Experimental results

Experiments find that LiBaH3 (inverse perovskite) has a unit cell of a = 4.02 Å.

Experiments find that Mn(H2O)6ZnBr4 has a unit cell of a = 12.44 Å, b = 12.95 Å, c = 8 Å.

Experiments find that WO2.98 (monoclinic) has a unit cell of b = 3.85 Å.

Experiments find that ThC (Fm-3m, NaCl type) has a unit cell of a = 5.34 Å.

Experiment gives LiMgPtSb (F-43m, filled zincblende type) a unit cell of a = 6.31 Å.

Experiments find that CuMn2O4 (spinel) has a unit cell of a = 8.33 Å.

Experiments find that Zn3(BO3)2 has a unit cell of a = 23.41 Å, b = 5.05 Å, c = 8.38 Å.

Experiments find that CoMgTiO4 (Fd-3m, spinel) has a unit cell of a = 8.45 Å.